Q: What refractive index has been measured for Fe1.6Mg0.4SiO4 (at 589 nm, least principal value)?
A: 1.786.

Task: give the experimental result for Cu(UO2)2(SO4)2(OH)2(H2O)6 (at 589 nm, johannite, Colorado specimen, greatest principal value).
Answer: refractive index 1.616